Values from experiment

composition	bond length (measured) [Å]
Al2Ge2O7 (C2/c, shortest in AlO5 bipyramid, for Al-O)	1.748
YBa2Cu3O6.64 (Pmmm, orthorhombic, Cu(1)-O(1) bond, for Cu-O)	1.829
U (Cmcm, α-U, for U-U)	2.76
NaH2PO4 (hydrogen bond with O-O 2.550 A, for O-H)	1.026
As2O3 (Fd-3m, cubic, for As-O)	1.8
V3O5 (P2/c, low-temperature monoclinic, V(11)-O(11), for V-O, 298 K)	1.724
Y0.9Ca0.1Ba2Cu3O6.72 (polycrystal, in-plane Cu(2)-O(2) distance, for Cu-O)	1.934
LaMgAl11O19 (P63/mmc, magnetoplumbite, mean, six-coordinate 4f site, for Al-O)	1.92
HoOF (CaF2 type, for Ho-(O,F))	2.391
Na2Pd(CN)4(H2O)3 (ion 2, C1-N1, uncorrected for thermal motion, for C-N)	1.162
BaCdSb2 (I4/mmm, SrZnBi2 type, for Cd-Sb)	2.92
Cs2B18O28 (P2221, β, mean, internal bonds of boroxol ring 1, for B-O, 298 K)	1.377
Na4Mo12GeO40(H2O)8 (P-1, for Ge-O)	1.73
V (for V-V)	2.63
SmNiO3 (Pnma, GdFeO3 type, for Ni-O)	1.955
Pb2Sr2TbCu3O8 (Cmmm, powder, for Tb-O)	2.4213
CrO2 (for Cr-O)	1.9
YBa2Cu3O6.35 (P4/mmm, tetragonal, Cu(2)-O(2) in-plane bond, for Cu-O)	1.941
Rb0.61Mn(Fe(CN)6)0.87(H2O)1.7 (Fm-3m, cubic, for C-N, 93.1 K)	1.1652
MgAl2O4 (Fd-3m, spinel, tetrahedral site, for Mg-O, 293 K)	1.9221
CoSe (NiAs type, for Co-Se)	2.48
CaTa4O11 (P6322, shorter of two Ca-O distances, for Ca-O)	2.48
LaCo0.5Ti0.5O3 (Pnma, powder, orthorhombic perovskite, shortest bond, disordered Co/Ti site, for Co/Ti-O, 295 K)	1.946
NbSe3 (chain II, weak Se-Se bond, for Se-Se)	2.91